Measured properties

composition	formation enthalpy (experimental) [kJ/mol]
CuN3	281.2
LaI3 (298 K)	-666.93
CaC2O4 (298 K)	-1360.6
ZnO	-346.8
ZrB2 (P6/mmm, C32, 298 K)	-322.6
Al2Si2O7(H2O)2 (298 K)	-4119.6
CdS (298 K)	-154.56
Nb2N	-256
Eu2O3 (C2/m, B-type, 298 K)	-1641.4
NH4Cl (solid, 298 K)	-314
Fe0.95O (wüstite, 298 K)	-266.9
CrN (Fm-3m, 298 K)	-117.2